LiNbO3 (from thickness vibration mode, 298 K) | measured | piezoelectric coefficient d22 20.1 pC/N
Li2SO4(H2O) (monoclinic) | measured | piezoelectric coefficient d22 18.3 pC/N
LiNbO3 (R3c, congruent composition) | measured | piezoelectric coefficient d22 20.95 pC/N
LiTaO3 | measured | piezoelectric coefficient d22 7.5 pC/N
LiTaO3 (corundum, 298 K) | measured | piezoelectric coefficient d22 8.5 pC/N
Li2SO4(H2O) (monoclinic, class 2, 298 K) | measured | piezoelectric coefficient d22 18.3 pC/N